Laboratory data

composition & method & unit cell \\
\hline
Sc4Cl6B & experiment & a = 11.741 Å, b = 12.187 Å, c = 3.599 Å \\
Dy (P63/mmc, hcp) & experiment & a = 3.57 Å, c = 5.64 Å \\
Al12Mg17 (precipitate in SiC whisker/AZ91 composite) & experiment & a = 10.56 Å \\
CrSbO4 (P42/mnm, rutile type) & experiment & a = 4.58 Å, c = 3.04 Å \\
PbAu2 (Fd-3m, MgCu2 type) & experiment & a = 7.897 Å \\
Na0.48Bi0.48Ba0.04TiO3 (R3c, ceramic, rhombohedral perovskite) & experiment & a = 5.481 Å, c = 13.532 Å \\
Co (P63/mmc, hcp, 298 K) & experiment & a = 2.51 Å \\
Ni2MnGa (Fm-3m, L2_1, 298 K) & experiment & a = 5.832 Å \\
CoGa0.5Rh1.5O4 (Fd-3m, spinel, quenched from 1273 K) & experiment & a = 8.474 Å \\
CrCl3(H2O)6 (trans-[CrCl2(H2O)4]Cl·2H2O isomer) & experiment & b = 6.84 Å \\
Cs2NaHoCl6 (Fm-3m, cubic elpasolite, 300 K) & experiment & a = 10.726 Å \\
ThAl (orthorhombic) & experiment & a = 11.45 Å, b = 4.42 Å, c = 4.19 Å \\
CuAlSiSe4 (tetragonal) & experiment & a = 5.604 Å, c = 10.86 Å \\
TaN (ε, hexagonal) & experiment & a = 5.191 Å, c = 2.906 Å \\
CeRh4P8Ge4 (Im-3, filled skutterudite) & experiment & a = 8.192 Å \\
CaAl2Si2O7(OH)2(H2O) (lawsonite) & experiment & c = 13.157 Å \\
NH4UF6 & experiment & a = 8.03 Å, b = 11.89 Å, c = 5.83 Å \\
Al2(MoO4)3 (monoclinic, 298 K) & experiment & a = 15.368 Å, b = 9.034 Å, c = 17.864 Å \\
NaFeO2 (α, O3) & experiment & a = 3.025 Å, c = 16.09 Å \\
PtF6 (cubic) & experiment & a = 6.209 Å \\
K4Bi2Br10(H2O)4 & experiment & a = 8.794 Å, b = 22.737 Å, c = 12.86 Å \\
ScIr3Si7 (R-3c) & experiment & a = 7.501 Å, c = 19.909 Å \\
Na2BO2(OH) (Pnma setting) & experiment & a = 8.627 Å, b = 3.512 Å, c = 9.863 Å \\
Cu3(CO3)2(OH)2 (azurite) & experiment & a = 4.96 Å, b = 5.83 Å, c = 10.27 Å \\